Laboratory data

Researchers measured RbNiCl3 (P63/mmc, hexagonal) and found that its magnetic order is antiferromagnetic.

Researchers measured LaFeO3 (perovskite, type G order) and found that its magnetic order is antiferromagnetic.

Researchers measured ErVO3 (Pnma) and found that its magnetic order is antiferromagnetic.

When MnF2 (tetragonal, moments parallel to c axis) is measured, the magnetic order is antiferromagnetic.